TlSbSe2 is a semiconductor with a gap of 0.82 eV.

RbSb is characterized by a gap of 0.88 eV.